Experimental results

Researchers measured Sm2(MoO4)3 (orthorhombic) and found that its formation enthalpy is -4280 kJ/mol.

Researchers measured V2O3 (R-3c, Al2O3 type) and found that its formation enthalpy is -1240 kJ/mol.

When B6P (from white phosphorus; uncertainty up to 25 kcal/mol; assumed Debye temperature used, 298 K) is measured, the formation enthalpy is -130 kJ/mol.

Researchers measured CrO2 (298 K) and found that its formation enthalpy is -583 kJ/mol.

When VBr3 (hexagonal) is measured, the formation enthalpy is -446 kJ/mol.

Researchers measured MgO (298 K) and found that its formation enthalpy is -602 kJ/mol.

When ZnP2 (relative to white phosphorus, 298 K) is measured, the formation enthalpy is -102 kJ/mol.

Researchers measured Co(OH)2 (pink form, 298 K) and found that its formation enthalpy is -540 kJ/mol.

When CsBr (cubic, 298 K) is measured, the formation enthalpy is -405 kJ/mol.

When Pb3O4 (tetragonal, 298 K) is measured, the formation enthalpy is -718 kJ/mol.

When Y2O3 is measured, the formation enthalpy is -1910 kJ/mol.

Researchers measured AuCl3 (monoclinic, 298.15 K) and found that its formation enthalpy is -118 kJ/mol.

Researchers measured Fe3P (298 K) and found that its formation enthalpy is -163 kJ/mol.

When Th3N4 (298 K) is measured, the formation enthalpy is -1300 kJ/mol.

Researchers measured K2O (298 K) and found that its formation enthalpy is -361 kJ/mol.

When NaBr (cubic, 298 K) is measured, the formation enthalpy is -361 kJ/mol.

Researchers measured BeBr2 (orthorhombic) and found that its formation enthalpy is -368 kJ/mol.

Researchers measured Mg7Si2O8(OH)6 (phase A, synthetic sample, 298 K) and found that its formation enthalpy is -7110 kJ/mol.

Researchers measured BeCl2 (α, orthorhombic) and found that its formation enthalpy is -491 kJ/mol.

Researchers measured Dy2O3 (Ia-3, C-type, 298 K) and found that its formation enthalpy is -1870 kJ/mol.

Researchers measured PbCl2 (298 K) and found that its formation enthalpy is -359 kJ/mol.

Researchers measured Al2O3(H2O)3 (hydrargillite (gibbsite), 298 K) and found that its formation enthalpy is -2570 kJ/mol.

When KHF2 (tetragonal) is measured, the formation enthalpy is -928 kJ/mol.

Researchers measured Gd2O3 (298 K) and found that its formation enthalpy is -1820 kJ/mol.

When Pr6O11 (α, cubic) is measured, the formation enthalpy is -5710 kJ/mol.

Researchers measured Eu2O3 (B, 298 K) and found that its formation enthalpy is -1730 kJ/mol.

Researchers measured LiH (298 K) and found that its formation enthalpy is -91 kJ/mol.

Researchers measured PtI2 (298.15 K) and found that its formation enthalpy is -17 kJ/mol.

When Ca2Mg5Si8O22(OH)2 (tremolite, 298.15 K) is measured, the formation enthalpy is -12400 kJ/mol.

Researchers measured BiOCl (298 K) and found that its formation enthalpy is -365 kJ/mol.

Researchers measured ZrO0.079 (298 K) and found that its formation enthalpy is -42 kJ/mol.

Researchers measured KNH2 (298 K) and found that its formation enthalpy is -118 kJ/mol.